## Pt0.552Rh0.448 (293 K)
Lab-measured results
resistivity: 20 μΩ cm

## U (orthorhombic, along [010], 291 K)
Lab-measured results
resistivity: 25.1 μΩ cm

## Ca70Al30 (amorphous, metallic glass)
Lab-measured results
resistivity: 310 μΩ cm

## Cu0.9933Sn0.0067 (polycrystal, 1.25 wt% Sn)
Lab-measured results
resistivity: 3.6 μΩ cm

## Zn (hexagonal, in the basal plane, 273 K)
Lab-measured results
resistivity: 5.45 μΩ cm

## Zn (273 K)
Lab-measured results
resistivity: 5.7 μΩ cm

## Cu (conductor-grade copper, annealed, 293 K)
Lab-measured results
resistivity: 1.7241 μΩ cm

## Ni (spectrographically standardized pure nickel, 294.2 K)
Lab-measured results
resistivity: 7.7 μΩ cm

## W (ideal, residual resistivity subtracted, 160 K)
Lab-measured results
resistivity: 2.33 μΩ cm

## Al
Lab-measured results
resistivity: 2.7 μΩ cm

## Pt0.949Ir0.051 (formula converted from nominal weight percent)
Lab-measured results
resistivity: 19 μΩ cm

## W2B5 (hexagonal)
Lab-measured results
resistivity: 39 μΩ cm

## TiB2 (39 and 59 deg from growth axis, 298 K)
Lab-measured results
resistivity: 6.6 μΩ cm

## Pt0.937W0.063 (6 wt% W alloy, 293 K)
Lab-measured results
resistivity: 50 μΩ cm

## V8C7 (approximate, ordered, below disordering transition, 1373 K)
Lab-measured results
resistivity: 115 μΩ cm

## Pt0.908Ru0.092 (5% Ru taken as weight percent, 293 K)
Lab-measured results
resistivity: 31.5 μΩ cm

## NbC (before irradiation)
Lab-measured results
resistivity: 50 μΩ cm

## Sn (A5, in the basal plane, 273 K)
Lab-measured results
resistivity: 9.3 μΩ cm

## Zn (cph)
Lab-measured results
resistivity: 5.9 μΩ cm

## Pb (electrical conductivity, 423 K)
Lab-measured results
resistivity: 31.59 μΩ cm

## Cu0.805Zn0.195 (composition converted from weight percent)
Lab-measured results
resistivity: 5.4 μΩ cm

## Mo
Lab-measured results
resistivity: 5.88 μΩ cm

## W0.75Re0.25 (polycrystal, 0.5 mm wire, 2273 K)
Lab-measured results
resistivity: 82 μΩ cm

## Co (melted in hydrogen, 273 K)
Lab-measured results
resistivity: 5.5 μΩ cm